Reported measurements

- Ag3AsS3 (at 589 nm, proustite, in the basal plane): refractive index (lab-measured) 3.1